- Cu0.956Ge0.044 (α(Cu) solid solution): heat of fusion (measured) 10.774 kJ/mol
- CrMnFeCoNi (polycrystal, sample without segregation, mean over specimen masses): heat of fusion (measured) 89.2 kJ/mol
- Al: heat of fusion (measured) 10.6 kJ/mol
- GdI3 (β): heat of fusion (measured) 54 kJ/mol
- O2 (cubic): heat of fusion (measured) 0.44 kJ/mol
- K: heat of fusion (measured) 2.318 kJ/mol
- As2O3 (claudetite): heat of fusion (measured) 18.7 kJ/mol
- CsNO2: heat of fusion (measured) 12 kJ/mol
- Hg (solid): heat of fusion (measured) 2.2953 kJ/mol
- K2Si2O5: heat of fusion (measured) 31.8 kJ/mol
- Ag2S: heat of fusion (measured) 7.869 kJ/mol
- Cd: heat of fusion (measured) 6.39 kJ/mol
- SrCl2: heat of fusion (measured) 17.1 kJ/mol
- Cs2ZrCl6: heat of fusion (measured) 73 kJ/mol
- Sr: heat of fusion (measured) 7.4 kJ/mol
- SnCl2: heat of fusion (measured) 12.8 kJ/mol